Experimental results

- Mg3As2 (298 K): formation enthalpy (measured) -371.5 kJ/mol
- AuBr3: formation enthalpy (measured) -53 kJ/mol
- BaBr2 (298 K): formation enthalpy (measured) -755 kJ/mol
- W2C (298 K): formation enthalpy (measured) -26.4 kJ/mol
- CsCN (298.15 K): formation enthalpy (measured) -121 kJ/mol
- TiBr4 (298 K): formation enthalpy (measured) -619.7 kJ/mol
- SiO2 (α-quartz, 298 K): formation enthalpy (measured) -910.4 kJ/mol
- Zn3(PO4)2(H2O)2 (298 K): formation enthalpy (measured) -3516.3 kJ/mol